Researchers measured LuMn5 (LuMn5 type, hP12) and found that its unit cell is a = 5.186 Å, c = 8.566 Å.
Researchers measured CsLaSiS4 (orthorhombic) and found that its unit cell is a = 17.861 Å, b = 6.718 Å, c = 6.478 Å.
Researchers measured NaTiSi2O6 (pyroxene, monoclinic, 298 K) and found that its unit cell is a = 9.692 Å, b = 8.874 Å, c = 5.301 Å.
When La0.9Sr0.1Ga0.8Mg0.2O2.85 (monoclinic) is measured, the unit cell is a = 7.816 Å, b = 5.539 Å, c = 5.515 Å.